{"formula": "K0.3Fe2Se2 (ammonia removed at 200 C)", "source": "measured", "superconducting temperature [K]": 44}
{"formula": "MgB2 (film, 20 nm thick film)", "source": "measured", "superconducting temperature [K]": 39}